Reported measurements

Q: What refractive index has been measured for CaAl2Si4O12(H2O)6 (R-3m, at 589 nm, chabazite, along c)?
A: 1.481.

Task: give the experimental result for Al2O3 (at 694.3 nm, ruby, Cr-doped, 1.58e19 cm-3, along c).
Answer: refractive index 1.755

Q: What refractive index has been measured for Na2CaPO4F (at 589 nm, nacaphite, greatest principal value)?
A: 1.52.

Task: give the experimental result for Na0.2Ca0.8Al1.8Si2.2O8 (at 589 nm, plagioclase (bytownite), high-temperature, middle principal value).
Answer: refractive index 1.5716

Q: What refractive index has been measured for KFeSi3O8 (at 589 nm, iron-sanidine, least principal value)?
A: 1.584.

Q: What refractive index has been measured for Na4Ca(PO3)6 (at 589 nm, least principal value)?
A: 1.518.

Task: give the experimental result for Ca3(PO4)2 (at 589 nm, in the basal plane).
Answer: refractive index 1.607

Q: What refractive index has been measured for MgSe (Fm-3m, at 589 nm, rock salt)?
A: 2.44.

Task: give the experimental result for K6Ce4(SO4)9(H2O)8 (at 589 nm, middle principal value).
Answer: refractive index 1.55

Q: What refractive index has been measured for Ge40S60 (amorphous, glass)?
A: 2.3.

Task: give the experimental result for TiO2 (I41/amd, film, at 550 nm, anatase, 60 nm dip-coated film from diethyl-dichloro-titanate, baked at 500 °C).
Answer: refractive index 2.28

Task: give the experimental result for CaZnSiO3(OH)2 (at 589 nm, clinohedrite, least principal value).
Answer: refractive index 1.662

Task: give the experimental result for ZrSiO4 (at 589 nm, zircon, natural gem, colourless, Sri Lanka, least principal value).
Answer: refractive index 1.926

Q: What refractive index has been measured for Ca(UO2)2(AsO4)2(H2O)8 (P4/nmm, at 589 nm, meta-uranospinite, biaxial sample, greatest principal value)?
A: 1.621.

Q: What refractive index has been measured for SiO2 (at 589 nm, low tridymite, monoclinic, least principal value, 293 K)?
A: 1.47.

Q: What refractive index has been measured for Fe3(PO4)2(H2O)8?
A: 1.579.

Task: give the experimental result for Y3Al5O12 (garnet, Nd-doped).
Answer: refractive index 1.82

Task: give the experimental result for AgGaS2 (tetragonal, in the basal plane, 293 K).
Answer: refractive index 2.454

Task: give the experimental result for Al2O3 (R-3c, at 589.3 nm, sapphire, in the basal plane, 293 K).
Answer: refractive index 1.7686

Task: give the experimental result for SnO2 (at 671 nm, cassiterite, synthetic crystal, along c).
Answer: refractive index 2.0817

Task: give the experimental result for H2O (ice, visible light, bubble-free ice).
Answer: refractive index 1.31

Task: give the experimental result for CaFe3O(Si2O7)(OH) (at 589 nm, ilvaite, natural mineral, reported values vary, least principal value).
Answer: refractive index 1.83

Q: What refractive index has been measured for Na2SO4(H2O)10 (at 589 nm, mirabilite, greatest principal value)?
A: 1.4.

Task: give the experimental result for KAlSi3O8 (P-1, at 589 nm, low microcline, fully ordered Al-Si, approximate, middle principal value).
Answer: refractive index 1.522

Task: give the experimental result for AlN (at 589 nm, in the basal plane).
Answer: refractive index 2.13

Task: give the experimental result for InSb (high-frequency optical limit).
Answer: refractive index 3.96

Q: What refractive index has been measured for Ca2B14O20(OH)6(H2O)5 (P21/c, at 589 nm, ginorite, least principal value)?
A: 1.517.

Q: What refractive index has been measured for LiNbO3 (R3c, at 650 nm, congruent composition, in the basal plane)?
A: 2.2862.

Q: What refractive index has been measured for Na0.935Ca0.045K0.02Al1.045Si2.955O8 (at 589 nm, albite, natural, middle principal value)?
A: 1.5327.

Q: What refractive index has been measured for Mg5(CO3)4(OH)2(H2O)4 (P21/c, at 589 nm, hydromagnesite, greatest principal value)?
A: 1.545.

Q: What refractive index has been measured for CdS (at 630 nm, in the basal plane)?
A: 2.44.

Task: give the experimental result for Ca4O3I2(H2O)15 (at 589 nm, middle principal value).
Answer: refractive index 1.575